YbFe₄Sb₁₂ is a metal, with no bandgap. Cobalt diantimonide exhibits a bandgap of 0.17 eV.